Experimental results

| composition | heat capacity [J/(mol K)], experimental |
|---|---|
| Cu0.903Zn0.097 | 24.5 |
| Na (mean over 0-100 C, 273 to 373 K) | 28.5 |
| Cu0.706Zn0.294 (300 K) | 24 |
| NaI (Fm-3m, rock salt (B1), 298 K) | 54.3 |
| InN (P63mc, wurtzite) | 41.22 |
| Ni (single value tabulated for 0-400 C) | 26.4 |
| S (monoclinic, 291 K) | 23.7 |
| Ni | 26.7 |